Experimental results

Task: give the experimental result for TaC (face-centred cubic).
Answer: microindentation hardness 1800 kgf/mm²

Task: give the experimental result for W2B5 (hexagonal).
Answer: microindentation hardness 2663 kgf/mm²

Task: give the experimental result for ScSi.
Answer: microindentation hardness 1005 kgf/mm²

Q: What microindentation hardness has been measured for ThC2 (monoclinic)?
A: 600 kgf/mm².